composition, source, Vickers hardness [kgf/mm²]
"ZrC (cubic, 50 kg load)", lab-measured, 2700
"SiO2 (amorphous, fused silica, load about 100 g)", lab-measured, 710
"Ni0.51Co0.49 (film, electrodeposited, fine-grained, 49 wt% Co)", lab-measured, 462
"PbTe (altaite, 30 g load, mean of natural mineral grains)", lab-measured, 32
"Al2O3 (R-3c, corundum, approximate value)", lab-measured, 2400
"Ag3AsS3 (proustite, natural mineral, 100 g load)", lab-measured, 123
"Pd (99.99%, vacuum annealed 3 h at 1300 C, 293 K)", lab-measured, 47
"Cr2N (hexagonal, microhardness)", lab-measured, 1571
Cr3C2, lab-measured, 1350
"ZrB2 (hexagonal, microhardness, 50 g load)", lab-measured, 2200
"CrB2 (microhardness, load-dependent, approximate guide value)", lab-measured, 1800
"Mo (polycrystal, microhardness, sheet rolled 95% then annealed 2 h at 1000 C)", lab-measured, 212.42
Os, lab-measured, 800
Os (as-cast), lab-measured, 800
"Fe28Mn2Si67Al3 (polycrystal, β-FeSi2, hot-pressed and annealed, 95.2% dense)", lab-measured, 1129
Gd, lab-measured, 55